Reported measurements

TmNi2B2C was studied experimentally, and its superconducting temperature equals 11 K.
As measured, YBa2Cu3O7 (Y123, single-domain crystal) is found to have a superconducting temperature of 90 K.
Hg (solid, resistance vanishes slightly below this temperature) was studied experimentally, and its superconducting temperature equals 4.2 K.
As measured, Tl2Ba1.0Sr1.0CaCu2O8 (onset) is found to have a superconducting temperature of 90 K.
As measured, Re3Ta2 (P42/mnm, D8b) is found to have a superconducting temperature of 1.4 K.
La1.85Ba0.15CuO4 (onset, nominal oxygen content) was studied experimentally, and its superconducting temperature equals 35 K.
Li (ambient pressure) was studied experimentally, and its superconducting temperature equals 0.0004 K.
As measured, YOs2 is found to have a superconducting temperature of 4.7 K.